Laboratory data

As measured, KBH4 (deuterated sample KBD4, for B-H) is found to have a bond length of 1.219 Å. As measured, CsReCl4 (Ama2, within Re3 triangle, for Re-Re) is found to have a bond length of 2.47 Å. As measured, LiI (face-centered cubic alkali halide, for Li-I) is found to have a bond length of 3 Å. Hg2Cl2 (I4/mmm, calomel, for Hg-Hg) was studied experimentally, and its bond length equals 2.596 Å. GeAs2 (Pbam, orthorhombic GeAs2 type, within the zigzag As chains, for As-As) was studied experimentally, and its bond length equals 2.5 Å. As measured, AlSb (zincblende, for Al-Sb) is found to have a bond length of 2.66 Å. As measured, YBa2Cu3O7 (orthorhombic, Ba-O(1) bond, for Ba-O) is found to have a bond length of 2.7437 Å. As measured, CaPdF6 (for Pd-F) is found to have a bond length of 1.893 Å. As measured, CaMgSi2O6 (diopside (clinopyroxene), mean of 6 bonds, M1 site, for Mg-O) is found to have a bond length of 2.077 Å. As measured, YBa2Cu3O6.45 (Pmmm, orthorhombic, Y-O(3) bond, for Y-O) is found to have a bond length of 2.397 Å. Cr3S4 (brezinaite, mean over octahedron, Cr site 1, for Cr-S) was studied experimentally, and its bond length equals 2.43 Å. As measured, Ho4(Si3O10)(SiO4) (P-1, type B rare-earth disilicate, triclinic, mean in first tetrahedron of Si3O10 chain, for Si-O) is found to have a bond length of 1.64 Å. (XeF2)(XeF4) (P21/c, in the XeF2 molecule, for Xe-F) was studied experimentally, and its bond length equals 2.01 Å. As measured, VO (Fm-3m, NaCl type, for V-O) is found to have a bond length of 2.046 Å. As measured, CoNb4P (P4/mcc, Nb4CoSi type, for Nb-P) is found to have a bond length of 2.61 Å. As measured, U2N3 (Ia-3, Tl2O3 type, for U-N) is found to have a bond length of 2.25 Å. Cu0.85V2O5 (Cm, ε, monoclinic, shortest bond at V1 site, for V-O) was studied experimentally, and its bond length equals 1.62 Å. As measured, Ge2Sb2Te5 (metastable cubic, for Ge-Te) is found to have a bond length of 2.83 Å. ErPd3S4 (Pm-3n, powder, NaPt3O4 type, for Pd-S) was studied experimentally, and its bond length equals 2.3419 Å. KBi2 (Fd-3m, MgCu2 type, for Bi-Bi) was studied experimentally, and its bond length equals 3.36 Å. C (P63/mmc, graphite, within layers, for C-C) was studied experimentally, and its bond length equals 1.421 Å. As measured, NbO2 (tetragonal superstructure of rutile, short metal-metal separation in chain along c, for Nb-Nb) is found to have a bond length of 2.71 Å. As measured, Ca3Cr2Si3O12 (Ia-3d, uvarovite, mean over SiO4 tetrahedron, for Si-O) is found to have a bond length of 1.643 Å. Mn2GeO4 (shortest in trigonal prism site, for Mn-O) was studied experimentally, and its bond length equals 2.14 Å.